composition	resistivity (measured) [μΩ cm]
Pu (293 K)	150
Cu (polycrystal, 600 K)	3.8
Pt (printed as conductivity, 298 K)	11
Fe (99.95% pure)	10
Cu (commercial-purity tough-pitch copper)	1.7
Na (heading says room temperature, text says near 0 C)	4.3
Pt0.826Rh0.174	19
Pb	23
Ga (along principal axis 2, 298 K)	17
PdSi (film, laser-reacted thin film on Si)	31
Cs (300.15 K)	22
Al (150 K)	1.1
Fe0.942Si0.058 (3 wt% Si, grain-oriented)	47
Nb (200 K)	9.8
Pb0.689In0.311 (20 wt% In alloy, 300 K)	35
Cu0.805Zn0.195 (polycrystal, 273 K)	5
As (ideal, residual resistivity subtracted, 295 K)	29
Dy (polycrystal, 573.2 K)	124
Au0.698Pt0.302	34
Pb (99.94% purity, 293 K)	21
CuAl (body-centered orthorhombic)	11
Bi (heading says room temperature, text says near 0 C, in the basal plane)	109
Co (293 K)	6.6
Nd (273 K)	71